Experimental results

composition & method & density [g/cm³] \\
\hline
In (I4/mmm, body-centered tetragonal, 293 K) & experiment & 7.31 \\
RhP3 (Im-3, skutterudite, 298 K) & experiment & 5.05 \\
Zn5CaFe2(AsO4)6(H2O)14 (fahleite, calculated from cell) & experiment & 3.16 \\
SnO2 (P42/mnm, cassiterite) & experiment & 7.001 \\
Na2Al2Si3O10(H2O)2 (natrolite) & experiment & 2.2 \\
XeF6 (Fm-3c, IV (cubic)) & experiment & 3.73 \\
Ni31Si12 (hexagonal, calculated from X-ray lattice constants) & experiment & 7.56 \\
Dy2SiO4Se & experiment & 7.25 \\
Na2Ca2Si3O9 (trigonal, experimental density) & experiment & 2.84 \\
Al6(PO4)2(PO3OH)2(OH)8(H2O)4 (P-1, planerite, X-ray density from cell) & experiment & 2.71 \\
Al2SiO5 (andalusite, specific gravity, rounded) & experiment & 3.2 \\
V2AlC (P63/mmc, theoretical density from lattice parameters) & experiment & 4.87 \\
Na6B18Se17 (C2/c, x-ray density, 293 K) & experiment & 3.321 \\
K2CoF4 & experiment & 3.22 \\
SiO2 (amorphous, fused quartz fiber) & experiment & 2.2 \\
NOClO4(H2O) (orthorhombic) & experiment & 2.169 \\
Mg3Al2Si3O12 (Ia-3d, pyrope (garnet), at STP) & experiment & 3.559 \\
O2 (solid, solid at triple point, 54.361 K) & experiment & 1.3587 \\
Pb3O4 (minium, given as specific gravity) & experiment & 9.1 \\
(CaO)4(Al2O3)(H2O)19 (α2) & experiment & 1.81 \\
NH4H2PO4 (tetragonal (-42m)) & experiment & 1.804 \\
K2Ca(SO4)2(H2O) (syngenite) & experiment & 2.58 \\
Hg2NH2(OH)3 (Millon's base) & experiment & 4.083 \\
Ti (hcp, 293 K) & experiment & 4.51 \\